[experimental] Nb (standard enthalpy, third-law analysis assuming mobile adsorption, for Bk, 1671 K): heat of adsorption = 373 kJ/mol
[experimental] Au (very low coverage, for Hg): heat of adsorption = 98 kJ/mol
[experimental] Co ((0001) face, hcp, initial or plateau value at low coverage, for H2): heat of adsorption = 67 kJ/mol
[experimental] Fe ((110) face, α, initial, low coverage, dissociative, for H2): heat of adsorption = 109 kJ/mol
[experimental] W (polycrystal, initial heat, dissociative chemisorption, for N2, 1150 to 1670 K): heat of adsorption = 485 kJ/mol
[experimental] Re (for CO, 298 K): heat of adsorption = 272 kJ/mol